Experiment gives LaCl3(H2O)7 (pseudomonoclinic A-centred cell, Z=4, 298 K) a unit cell of c = 12.17 Å.
Experiments find that MnO2 (ramsdellite) has a unit cell of a = 9.32 Å, c = 2.85 Å.
Experiment gives Bi2Sr2Ca0.9Na0.1Cu2O8 (ceramic, 2212, nominal composition, oxygen content not determined) a unit cell of a = 5.42 Å, b = 5.41 Å, c = 30.81 Å.
Experiments find that CsBr (CsCl type) has a unit cell of a = 4.29 Å.
Experiments find that SrLaCrO4 (I4/mmm, K2NiF4 type) has a unit cell of a = 3.84 Å, c = 12.52 Å.
Experiment gives PrAlO3 (R-3c) a unit cell of a = 5.33 Å, c = 12.97 Å.
Experiments find that ZnTe has a unit cell of a = 6.1 Å.
Experiment gives Mg0.4375Al0.875Mn1.6875O4 (spinel) a unit cell of a = 8.29 Å.
Experiments find that Ba2CoF6 (tetragonal) has a unit cell of a = 4.1 Å, c = 16.28 Å.
Experiments find that La0.9Sr0.1Ga0.8Mg0.2O3 (Pm-3m, powder, cubic perovskite, oxygen-deficient, O3-delta, 1273 K) has a unit cell of a = 3.99 Å.
Experiments find that (NH4)Fe2(OH)(PO4)2(H2O)2 (spheniscidite) has a unit cell of a = 9.75 Å, b = 9.63 Å, c = 9.7 Å.
Experiment gives NiTe2 (P-3m1, hexagonal) a unit cell of a = 3.87 Å, c = 5.31 Å.
Experiment gives MnS2 (Pa-3, pyrite, C2) a unit cell of a = 6.1 Å.
Experiments find that TmCo4B4 (P42/nmc, 298 K) has a unit cell of a = 5.01 Å, c = 6.98 Å.
Experiment gives NiO (Fm-3m, NaCl-type, 1023 K) a unit cell of a = 4.22 Å.
Experiments find that Tl2O3 (Ia-3, D5_3 (bixbyite type)) has a unit cell of a = 10.59 Å.
Experiment gives CaCr0.5Mo0.5O3 (orthorhombic perovskite) a unit cell of a = 5.49 Å, b = 7.7 Å, c = 5.36 Å.
Experiment gives Pb3O(CO3)2 a unit cell of a = 8.66 Å, b = 5.15 Å, c = 7.89 Å.
Experiment gives Al2O3 (sapphire, Ti-doped) a unit cell of a = 4.76 Å, c = 12.99 Å.
Experiments find that La2CuO4 (orthorhombic, 298 K) has a unit cell of a = 5.36 Å, b = 5.4 Å, c = 13.14 Å.
Experiment gives Ti3Hg (cubic) a unit cell of a = 5.2 Å.
Experiments find that MnSeO4 (β, ZnSO4 type) has a unit cell of c = 7.03 Å.
Experiment gives Pt3Fe (Pm-3m, L1_2) a unit cell of a = 3.87 Å.
Experiments find that SrTi0.95Fe0.05O3 (film, perovskite, strained sol-gel polycrystalline film on LaNiO3/Si(100), nominal composition, 298 K) has a unit cell of a = 3.86 Å.